{"formula": "TmIr2 (Fd-3m, cubic Laves)", "source": "lab-measured", "Curie temperature [K]": 1}